## Cu (293 K)
Measured results
resistivity: 1.8 μΩ cm

## Sb (film, conductivity, thin film)
Measured results
resistivity: 100 μΩ cm